The gap is 1.2 eV for CuTe₂Br and 2.5 eV for Al₂Te₃.